Experimental results

U (P42/mnm, β, tetragonal, 993 K) was studied experimentally, and its density equals 18.11 g/cm³. Al2O3 (polycrystal, sintered, slightly below theoretical density, 298 K) was studied experimentally, and its density equals 3.972 g/cm³. CrF3 (288 to 298 K) was studied experimentally, and its density equals 3.8 g/cm³. (NH4)2CeF6 (Pbcn, X-ray density) was studied experimentally, and its density equals 3.05 g/cm³. LiMn2O4 (Fd-3m, spinel) was studied experimentally, and its density equals 4.2 g/cm³. Zn (hexagonal, 293 K) was studied experimentally, and its density equals 7.18 g/cm³. Na2CO3 (specific gravity relative to water) was studied experimentally, and its density equals 2.509 g/cm³. As measured, NaPO3 (288 to 298 K) is found to have a density of 2.48 g/cm³.